Measured properties

[experimental] Fe0.2Co0.15Ni0.65 (653 K): magnetic anisotropy constant = -0.0003 MJ/m³
[experimental] Co (hexagonal, K1 of sin^2 term, uniaxial, 298 K): magnetic anisotropy constant = 0.41 MJ/m³